Values from experiment

Mn3O4 (distorted spinel, against BaSnO3; 1-2% Sn dopant on octahedral site, for Sn, 298 K) by measurement -> isomer shift 0.27 mm/s
ZnTe (against 125I/Cu, for Te, 82 K) by measurement -> isomer shift 0.08 mm/s
CuCrSnSe4 (relative to BaSnO3 source, for Sn) by measurement -> isomer shift 1.51 mm/s
Fe2O3 (R-3c, powder, hematite, relative to metallic Fe; mixed with ZnO, heated 490 C for 2 h, for Fe, 298 K) by measurement -> isomer shift 0.363 mm/s
EuCrO3 (powder, vs EuF3, for Eu, 298 K) by measurement -> isomer shift 0.746 mm/s
Ag4Fe(CN)6 (relative to metallic iron, for Fe, 298 K) by measurement -> isomer shift -0.122 mm/s
Fe2O3 (hematite, relative to alpha-Fe; hematite component in soil, A horizon min, for Fe, 298 K) by measurement -> isomer shift 0.36 mm/s
Fe5C2 (χ (Hägg carbide), relative to Fe; site with 222 kOe field, for Fe) by measurement -> isomer shift 0.35 mm/s
Fe (γ, relative to bcc alpha-Fe, for Fe) by measurement -> isomer shift -0.1 mm/s
Mg2Ca0.5Fe0.5Al1.5Cr0.5Si3O12 (Ia-3d, garnet, relative to Fe; octahedral Fe3+, for Fe, 298 K) by measurement -> isomer shift 0.36 mm/s
NaSnF3 (relative to SnO2, for Sn) by measurement -> isomer shift 3.17 mm/s
Pb3.5FeSn4Sb2S13.5 (incaite, against SnO2; Sn2+, for Sn, 298 K) by measurement -> isomer shift 3.29 mm/s
SbF3 (relative to 121Sb in SnO2, for Sb, 77 K) by measurement -> isomer shift -14.6 mm/s
NdFe12B6 (18g site, relative to α-Fe, metastable phase in multiphase sample, for Fe, 20 K) by measurement -> isomer shift -0.06 mm/s
BaFeO3 (relative to Fe metal at 300 K, for Fe) by measurement -> isomer shift 0.03 mm/s
Ba0.2La0.8CoO3 (relative to Fe; low-spin Fe(III) line, 57Co-doped sample as source, for Fe, 300 K) by measurement -> isomer shift 0.31 mm/s